{"formula": "GaAs (F-43m, zincblende, donor, for Ge)", "source": "measured", "defect level below the conduction band [eV]": 0.0061}
{"formula": "Si (donor, for Pt-H related complex)", "source": "measured", "defect level below the conduction band [eV]": 0.18}
{"formula": "GaN (for Fe)", "source": "measured", "defect level below the conduction band [eV]": 0.94}
{"formula": "Si (single acceptor, substitutional, for Ni)", "source": "measured", "defect level below the conduction band [eV]": 0.45}
{"formula": "Si (donor, substitutional, for Rh)", "source": "measured", "defect level below the conduction band [eV]": 0.57}
{"formula": "Si0.7Ge0.3 (film, relaxed epilayer, n-type P-doped, apparent activation energy, for P-vacancy pair)", "source": "measured", "defect level below the conduction band [eV]": 0.49}
{"formula": "GaP (isoelectronic trap, nearest-neighbour pair, for Zn-O pair)", "source": "measured", "defect level below the conduction band [eV]": 0.3}
{"formula": "Si (electron-irradiated, probable assignment, for vacancy-oxygen pair)", "source": "measured", "defect level below the conduction band [eV]": 0.16}
{"formula": "Si (donor, for Fe)", "source": "measured", "defect level below the conduction band [eV]": 0.7}
{"formula": "GaP (F-43m, donor, for Se)", "source": "measured", "defect level below the conduction band [eV]": 0.1}
{"formula": "Ge (donor, for Se, 300 K)", "source": "measured", "defect level below the conduction band [eV]": 0.28}
{"formula": "Si (for Cs)", "source": "measured", "defect level below the conduction band [eV]": 0.3}
{"formula": "GaAs (0/- transition, E2 trap, apparent activation energy, suggested identity, for As vacancy)", "source": "measured", "defect level below the conduction band [eV]": 0.14}
{"formula": "Si (acceptor, electron- or gamma-irradiated n-type, for vacancy-oxygen complex)", "source": "measured", "defect level below the conduction band [eV]": 0.16}
{"formula": "InP (Fe2+ (3d6) electron trap on In site, thermal emission activation energy, n-type, for Fe)", "source": "measured", "defect level below the conduction band [eV]": 0.63}
{"formula": "Al0.35Ga0.65As (deep donor (DX centre), thermal depth per electron, Arrhenius slope taken as E/kB, for Si)", "source": "measured", "defect level below the conduction band [eV]": 0.1}
{"formula": "C (Fd-3m, diamond, deep donor, substitutional, for N)", "source": "measured", "defect level below the conduction band [eV]": 1.7}
{"formula": "Si (thermal-neutron-irradiated, hydrogen-grown float-zone; attributed assignment, for vacancy-hydrogen complex)", "source": "measured", "defect level below the conduction band [eV]": 0.2}
{"formula": "Si (donor level, for Au)", "source": "measured", "defect level below the conduction band [eV]": 0.76}